Experimental results

According to lab measurements, GaAs ((100) face, n-type, CE surface, with Pt, 300 K) has a Schottky barrier for electrons of 0.93 eV.
According to lab measurements, Hg0.3Cd0.7Te ((111) face, I:KI:HBr etched surface, with Ag, 293 K) has a Schottky barrier for electrons of 0.74 eV.
According to lab measurements, ZnSe (with Al, 300 K) has a Schottky barrier for electrons of 0.76 eV.
In the laboratory, ZnO (5e+16 carriers per cm³, n-type, O2/He plasma-treated surface, with Au) shows a Schottky barrier for electrons of 0.67 eV.
In the laboratory, GaAs (n-type, no heat treatment, with Au) shows a Schottky barrier for electrons of 0.88 eV.
In the laboratory, SiC (P63mc, film, (0001) face, 4H, n-type, as deposited, with Au) shows a Schottky barrier for electrons of 1.7 eV.
According to lab measurements, GaAs ((100) face, 1e+16 carriers per cm³, n-type, SiCl4 reactive ion etched surface, whole contact, with Au, 298 K) has a Schottky barrier for electrons of 0.83 eV.
According to lab measurements, SiO2 (metal Fermi level to SiO2 conduction band edge, MOS structure, with Cu) has a Schottky barrier for electrons of 3.8 eV.
In the laboratory, SiC (P63mc, 6H, n-type, unannealed contact, with Al) shows a Schottky barrier for electrons of 0.26 eV.
According to lab measurements, InP (n-type, with Au) has a Schottky barrier for electrons of 0.41 eV.
In the laboratory, CdSe (n-type, highest reported value, with Ag, 300 K) shows a Schottky barrier for electrons of 0.43 eV.
According to lab measurements, Si ((111) face, n-type, with Ti) has a Schottky barrier for electrons of 0.5 eV.
According to lab measurements, Si ((100) face, emitter diode of spin-valve transistor, with Pt, 290 K) has a Schottky barrier for electrons of 0.87 eV.
In the laboratory, GaAs ((001) face, laterally homogeneous contact, image-force corrected, with Pd) shows a Schottky barrier for electrons of 0.95 eV.
According to lab measurements, ZnO (with Pd) has a Schottky barrier for electrons of 0.65 eV.
In the laboratory, GaAs ((110) face, air-exposed surface with interfacial oxide, as-deposited, with Cr) shows a Schottky barrier for electrons of 0.68 eV.
According to lab measurements, Si (lightly doped n-type, with Ti) has a Schottky barrier for electrons of 0.48 eV.
According to lab measurements, InP ((110) face, n-type, etched surface, with Au) has a Schottky barrier for electrons of 0.4 eV.
In the laboratory, SiC (F-43m, (100) face, 3C, contact annealed at 500 C, grown on 3C-SiC, with Pt) shows a Schottky barrier for electrons of 1.1 eV.
According to lab measurements, Ge (lowered by dopant segregation, ion implantation after germanidation; not the pristine interface, with NiGe) has a Schottky barrier for electrons of 0.1 eV.
According to lab measurements, GaAs (ion-implanted layer, annealed 430 C 10 min, ideality factor 1.37, with Ti) has a Schottky barrier for electrons of 0.67 eV.
In the laboratory, GaAs (n-type, highest reported value, with Ta, 300 K) shows a Schottky barrier for electrons of 0.85 eV.
In the laboratory, Si (n-type Si, polycrystalline silicide, (111) and (100) faces, with CoSi2) shows a Schottky barrier for electrons of 0.64 eV.
According to lab measurements, SiO2 (amorphous, film, photoelectric threshold, metal into oxide, with Au, 300 K) has a Schottky barrier for electrons of 3.9 eV.